Values from experiment

When Li2SnO3 (C2/c, β, X-ray density) is measured, the density is 4.98 g/cm³. When Ni0.9439Cr0.0561 (furnace-cooled from 1273 K, 293 K) is measured, the density is 8.88 g/cm³. When SiO2 (amorphous, fused silica, given as specific gravity) is measured, the density is 2.2 g/cm³. When MgSiO3 (monoclinic) is measured, the density is 3.28 g/cm³. Researchers measured Cu2As2O7(H2O)3 (geminite, measured specific gravity) and found that its density is 3.7 g/cm³. When Rb4GeP4Se12 (orthorhombic, from X-ray cell) is measured, the density is 3.893 g/cm³. When YBr3 is measured, the density is 3.95 g/cm³. When H2O (ice, 253 K) is measured, the density is 0.9203 g/cm³. Researchers measured Bi0.8Tb0.2FeO3 (ceramic, X-ray density, nominal composition, minor impurity phases present) and found that its density is 8.46 g/cm³. When Nb (theoretical (fully dense)) is measured, the density is 8.57 g/cm³. Researchers measured Se (α, red monoclinic, 298 K) and found that its density is 4.39 g/cm³. When RuAl2 is measured, the density is 6.206 g/cm³. When ZnTe (F-43m, sphalerite) is measured, the density is 5.668 g/cm³. When CaMgSi2O6 (C2/c, diopside) is measured, the density is 3.27 g/cm³. When NaF (300 K) is measured, the density is 2.804 g/cm³. Researchers measured ZrSiO4 (I41/amd, zircon, not metamict) and found that its density is 4.69 g/cm³. Researchers measured MnWO4 (huebnerite, monoclinic, specific gravity of mineral) and found that its density is 7.12 g/cm³. When Sn is measured, the density is 7.307 g/cm³. When TaBr5 (298 K) is measured, the density is 4.99 g/cm³. Researchers measured Tm (P63/mmc, hcp, 298 K) and found that its density is 9.35 g/cm³. Researchers measured NaCu2(SO4)2(OH)(H2O) (natrochalcite, measured specific gravity) and found that its density is 3.49 g/cm³. When W (bcc) is measured, the density is 19.2 g/cm³. Researchers measured AgCuSe (eucairite (orthorhombic), 298 K) and found that its density is 7.887 g/cm³. When As2Te3 (300 K) is measured, the density is 6 g/cm³. Researchers measured KAuBr4 and found that its density is 4.84 g/cm³. Researchers measured H2O (Fd-3m, ice Ic) and found that its density is 0.931 g/cm³. Researchers measured Cr2Si2Te6 (hexagonal, calculated from X-ray cell) and found that its density is 5.621 g/cm³. When AsS (realgar, 298 K) is measured, the density is 3.591 g/cm³. When Sn (specific gravity relative to water) is measured, the density is 7.28 g/cm³. When AgIO4 is measured, the density is 5.57 g/cm³. When BiBr3 (specific gravity of crystals) is measured, the density is 5.604 g/cm³. When Cu(NH3)4SO4(H2O) (orthorhombic) is measured, the density is 1.81 g/cm³.